Reported measurements

Experiments find that LiB3O5 (Pna21, at 1064 nm, orthorhombic, greatest principal value) has a refractive index of 1.605. Experiments find that HoFeO3 (at 793100 nm, orthoferrite, at 378 GHz, along c, 300 K) has a refractive index of 5.12. Experiments find that ZnO (P63mc, wurtzite, along c) has a refractive index of 2.029. Experiments find that Na2MgB12O20(H2O)8 (at 589 nm, aristarainite) has a refractive index of 1.498. Experiments find that AlP (zincblende, at photon energy near the band gap, 300 K) has a refractive index of 3.03. Experiments find that CaF2 (at 4000 nm) has a refractive index of 1.41. Experiments find that MnZn2SiO5(H2O) (at 589 nm, hodgkinsonite, least principal value) has a refractive index of 1.72. Experiments find that CaMn2O4 (at 589 nm, marokite, least principal value) has a refractive index of 2.07.